LuRh5 has a forbidden gap of 0 eV. It is a metal.

What is the forbidden gap of LuMo6Se8? It has none, as it is a metal.